Measured properties

Measurements on V (bcc, dilute solution, for C) yield a diffusion prefactor D0 of 0.005 cm²/s.
By experiment, one obtains for Pb0.8Tl0.2 (for Pb, 480 to 596 K) a diffusion prefactor D0 of 0.647 cm²/s.
Measurements on Ti (β, chemical diffusion, 90-95 at% Ti, for Co, 973 to 1123 K) yield a diffusion prefactor D0 of 67 cm²/s.
Measurements on Fe0.5Pt0.5 (polycrystal, for Pt, 1053 to 1693 K) yield a diffusion prefactor D0 of 2.1 cm²/s.
Measurements on Ti (polycrystal, β, lower-energy term of two listed, for Co, 1173 to 1873 K) yield a diffusion prefactor D0 of 0.012 cm²/s.
Measurements on Fe0.9847Cr0.0153 (polycrystal, for Fe, 1223 to 1473 K) yield a diffusion prefactor D0 of 0.73 cm²/s.
Measurements on Nb3Ge2 (polycrystal, interdiffusion, for Ge, 1243 to 1723 K) yield a diffusion prefactor D0 of 2.27 cm²/s.
Measurements on Si (interstitial Au, from model analysis of profiles, for Au, 973 to 1573 K) yield a diffusion prefactor D0 of 0.000244 cm²/s.
Measurements on Au (self-diffusion, 198Au tracer, for Au, 873 to 1223 K) yield a diffusion prefactor D0 of 0.03 cm²/s.
By experiment, one obtains for NaAlSi3O8 (albite, for O) a diffusion prefactor D0 of 1.1e-05 cm²/s.
By experiment, one obtains for Pb (below 0.12 at% Ag, for Ag, 493 to 558 K) a diffusion prefactor D0 of 0.074 cm²/s.
Measurements on Si (monatomic hydrogen, for H) yield a diffusion prefactor D0 of 0.0097 cm²/s.
By experiment, one obtains for Ag (for Sb) a diffusion prefactor D0 of 0.29 cm²/s.
Measurements on Cu0.736Zn0.264 (for Zn, 1073 to 1173 K) yield a diffusion prefactor D0 of 0.85 cm²/s.
By experiment, one obtains for Mo (for O) a diffusion prefactor D0 of 0.03 cm²/s.
Measurements on Mo (Im-3m, bcc, for C) yield a diffusion prefactor D0 of 0.034 cm²/s.
By experiment, one obtains for CuFeS2 (chalcopyrite, natural mineral, Messina, for Fe) a diffusion prefactor D0 of 5.4e-12 cm²/s.
Measurements on Si (slow component, for Au, 973 to 1573 K) yield a diffusion prefactor D0 of 0.00275 cm²/s.
Measurements on Fe (Im-3m, α, bcc, bulk self-diffusion, for Fe) yield a diffusion prefactor D0 of 2 cm²/s.
By experiment, one obtains for Ge (for Li, 900 to 1200 K) a diffusion prefactor D0 of 0.0012 cm²/s.
Measurements on Au (Fm-3m, fcc, self-diffusion, for Au) yield a diffusion prefactor D0 of 0.1 cm²/s.
By experiment, one obtains for Al (0.085-0.17 at.% Cu, for Cu, 730 to 840 K) a diffusion prefactor D0 of 0.084 cm²/s.
Measurements on P (α, for P, 295 to 316 K) yield a diffusion prefactor D0 of 3.6e+09 cm²/s.
By experiment, one obtains for ZnTe (self-diffusion, Te-saturated, for Te, 1023 to 1243 K) a diffusion prefactor D0 of 20000 cm²/s.
By experiment, one obtains for Fe3O4 (for Fe, 1023 to 1273 K) a diffusion prefactor D0 of 5.2 cm²/s.
By experiment, one obtains for Al (Fm-3m, fcc, for Al, 573 to 923 K) a diffusion prefactor D0 of 2.25 cm²/s.
By experiment, one obtains for Fe (Fm-3m, γ, best fit to data from several sources, for N) a diffusion prefactor D0 of 0.91 cm²/s.
By experiment, one obtains for ZnO (preannealed in Zn vapour, for Zn) a diffusion prefactor D0 of 0.4 cm²/s.
Measurements on CaTiSiO5 (titanite, for He) yield a diffusion prefactor D0 of 60 cm²/s.
Measurements on Pu0.967Ga0.033 (polycrystal, ε, for Pu, 847 to 917 K) yield a diffusion prefactor D0 of 0.000698 cm²/s.
Measurements on SiO2 (amorphous, for Ga) yield a diffusion prefactor D0 of 104000 cm²/s.
By experiment, one obtains for Ti (polycrystal, β, high-activation-energy term of two-exponential fit, for Mo, 1173 to 1923 K) a diffusion prefactor D0 of 3.6 cm²/s.